Measured properties

Experiments find that Zn (P63/mmc, A3) has a shear modulus of 41.9 GPa. Experiments find that Au has a shear modulus of 27.4 GPa. Experiment gives Cu (value used in dislocation work-hardening analysis) a shear modulus of 45.01 GPa. Experiments find that KBr (rocksalt) has a shear modulus of 7.2 GPa. Experiment gives KAlSi3O8 (microcline, Voigt-Reuss-Hill average, 298 K) a shear modulus of 28.1 GPa. Experiment gives Fe0.92O (Fm-3m, rock salt, Hill average of single-crystal constants, 298 K) a shear modulus of 46.1 GPa. Experiments find that ZrC (average shear modulus) has a shear modulus of 168 GPa. Experiments find that Mg2SiO4 (700 K) has a shear modulus of 76 GPa. Experiment gives Sb (A7) a shear modulus of 19.6 GPa. Experiment gives Al (polycrystal, 99.99% purity) a shear modulus of 25 GPa. Experiment gives Mg (polycrystal, approximate, 298 K) a shear modulus of 17 GPa. Experiment gives Ag (maximum over crystal directions) a shear modulus of 44.1 GPa. Experiment gives MgAl2O4 (ceramic, extrapolated to zero porosity) a shear modulus of 107 GPa. Experiment gives NaBrO3 (cubic, Hill average of single-crystal constants, adiabatic, 298 K) a shear modulus of 16.68 GPa. Experiments find that Pd (Fm-3m, fcc) has a shear modulus of 43.5 GPa. Experiment gives BeO (approximate) a shear modulus of 138 GPa.